Values from experiment

formula & method & resistivity [μΩ cm] \\
\hline
TiC (100% dense, 298 K) & experiment & 68.2 \\
Zn (technically pure, 293 K) & experiment & 6.25 \\
Ni (873 K) & experiment & 37.2 \\
Pd (673 K) & experiment & 23.8 \\
Pr (hexagonal, 300 K) & experiment & 69.9 \\
Ce (293 K) & experiment & 82.6 \\
RhP3 (Im-3, skutterudite, metallic, grown from tin flux, 298 K) & experiment & 145 \\
LaSn3 (300 K) & experiment & 19.5 \\
Ru (hcp, 273 K) & experiment & 6.8 \\
Cu (293 K) & experiment & 1.786 \\
Hf (polycrystal, 100 K) & experiment & 9.12 \\
Au (bulk pure metal, 295 K) & experiment & 2.2 \\
Ta4AlC3 (α, 273 K) & experiment & 35.4 \\
Pt0.779Rh0.221 (nominal 13 wt% Rh, 273 K) & experiment & 19 \\
Ta (293 K) & experiment & 13.56 \\
Be (298 K) & experiment & 3.7 \\
Ta (bcc) & experiment & 13.1 \\
K (Im-3m, bcc, 295 K) & experiment & 7.19 \\
Pt0.697Ir0.303 (293 K) & experiment & 33 \\
Ta (Im-3m, bcc, 973 K) & experiment & 43.6 \\
ZrC (fcc) & experiment & 42 \\
Au (conductivity, pure, 673 K) & experiment & 5.81 \\
ZrB (fcc) & experiment & 30 \\
Pd (bulk value) & experiment & 10.8 \\
Cr (film, thin-film busline, above bulk value) & experiment & 20 \\
Ta (300 K) & experiment & 13.35 \\
Ag (electrolytic, 1023 K) & experiment & 6.65 \\
In (average over an unstated temperature range, not a room-temperature value) & experiment & 5.21 \\
Ni0.349Fe0.651 (36 wt% Ni permalloy, 298 K) & experiment & 75 \\
Au (polycrystal, cast, worked and annealed) & experiment & 2.04 \\
Pu (293 K) & experiment & 143 \\
Cu (polycrystal, commercial conductor wire and busbar, 293 K) & experiment & 1.72 \\